formula & method & bond length [Å] \\
\hline
CuSn (P63/mmc, NiAs type, for Cu-Sn) & experiment & 2.73 \\
CuTeCl (I41/amd, for Cu-Cl) & experiment & 2.318 \\
Ca2MgSi2O7 (akermanite, mean of SiO4 tetrahedron, for Si-O) & experiment & 1.619 \\
Ca2SiO4 (Pnma, olivine, M1 site, mean of six, for Ca-O) & experiment & 2.352 \\
AgAsS2 (smithite, Ag(I) site, shortest distance, for Ag-S) & experiment & 2.51 \\
Sc (for Sc-Sc, 298 K) & experiment & 3.25 \\
Cu12Sb4S13 (tetrahedrite, Cu(2) site, longer bonds, for Cu-S) & experiment & 2.27 \\
CaSn(BO3)2 (R-3, nordenskioldite, dolomite type, for B-O) & experiment & 1.377 \\